Ar (fcc, from entropy at T, at the zero-pressure volume, calorimetric, 80 K) by measurement -> Debye temperature 69.48 K
Ir (from low-temperature heat capacity, calorimetric) by measurement -> Debye temperature 420 K
Sm0.75Y0.25S (Fm-3m, NaCl structure, elastic) by measurement -> Debye temperature 307 K
Al (extrapolated to infinite temperature) by measurement -> Debye temperature 419 K
NbN0.91C0.075 (NbN with 45.8 at.% N and 3.8 at.% C) by measurement -> Debye temperature 309 K
TaSi2 (Bloch-Grüneisen fit, current along given direction, along [10-10], resistivity) by measurement -> Debye temperature 375 K
Ti3SiC2 (312 MAX phase, diffraction) by measurement -> Debye temperature 608 K
Cu (calorimetric, 0 to 4.25 K) by measurement -> Debye temperature 343.8 K
AlSb (F-43m, zincblende, calorimetric, 80 K) by measurement -> Debye temperature 350 K
Mg33.5Zn40Ga26.5 (Frank-Kasper-type icosahedral quasicrystal, calorimetric) by measurement -> Debye temperature 353 K
Pd (Fm-3m, fcc, calorimetric, 293 K) by measurement -> Debye temperature 290 K
Ca (Debye fit where heat capacity is half the Dulong-Petit value, calorimetric) by measurement -> Debye temperature 230 K
Sr8Ga16Ge30 (calorimetric) by measurement -> Debye temperature 300 K
La (fit where Cv is about half the Dulong-Petit value, calorimetric) by measurement -> Debye temperature 132 K
Sn (low-temperature limit, calorimetric, 0 K) by measurement -> Debye temperature 195 K
Si5.82Al0.18O0.18N7.82 (β-SiAlON, Eu2+-doped phosphor, calorimetric) by measurement -> Debye temperature 747 K
Ba8Si46 (Pm-3n, clathrate type-I, calorimetric) by measurement -> Debye temperature 370 K
InPt3 (Pm-3m, Cu3Au type, extrapolated to 0 K, calorimetric) by measurement -> Debye temperature 272 K
As (at T about half the Debye temperature, calorimetric) by measurement -> Debye temperature 275 K
Sb2Te3 by measurement -> Debye temperature 160 K
O2 (solid, from heat capacity at T near half the Debye temperature, calorimetric) by measurement -> Debye temperature 90 K
Na (fit where heat capacity is half the Dulong-Petit value, calorimetric) by measurement -> Debye temperature 150 K
CdF2 (Fm-3m, fluorite, Hill average of single-crystal constants, elastic, 295 K) by measurement -> Debye temperature 322.7 K
PbSe (from measured mean sound velocity, elastic, 300 K) by measurement -> Debye temperature 190 K